By experiment, one obtains for Pt (for Pt, 1598 to 1873 K) an activation energy of diffusion of 286 kJ/mol.

By experiment, one obtains for Pt (for Pt, 1523 to 1998 K) an activation energy of diffusion of 278 kJ/mol.

By experiment, one obtains for Cu0.98Al0.02 (chemical interdiffusion, for Al, 973 to 1178 K) an activation energy of diffusion of 160 kJ/mol.

Measurements on Ag (Fm-3m, fcc, self-diffusion, for Ag) yield an activation energy of diffusion of 170 kJ/mol.

Measurements on Fe (α, for P, 932 to 1017 K) yield an activation energy of diffusion of 332 kJ/mol.

Measurements on Pd (Einstein coefficient in beta-hydride, extrapolated to zero hydrogen content and zero pressure, for H, 208 to 338 K) yield an activation energy of diffusion of 27 kJ/mol.

Measurements on Fe0.95Mn0.05 (γ, chemical interdiffusion coefficient, for Mn, 1283 to 1523 K) yield an activation energy of diffusion of 314 kJ/mol.

Measurements on Cd (for Ag, along c, 478 to 583 K) yield an activation energy of diffusion of 103 kJ/mol.

Measurements on MgO (Fm-3m, rock-salt, extrinsic, for Mg) yield an activation energy of diffusion of 266 kJ/mol.

By experiment, one obtains for Zr (β, high-energy term of two-exponential fit, for Hf, 1190 to 1943 K) an activation energy of diffusion of 251 kJ/mol.

Measurements on Si (for Si, 1400 to 1700 K) yield an activation energy of diffusion of 483 kJ/mol.

Measurements on Zn (hcp, for Zn, in the basal plane, 513 to 691 K) yield an activation energy of diffusion of 96 kJ/mol.